Values from experiment

Q: What static permittivity has been measured for BaTiO3 (perovskite, tetragonal 4mm, along a)?
A: 3770.

Task: give the experimental result for CdS (point group 6mm, along c).
Answer: static permittivity 9.5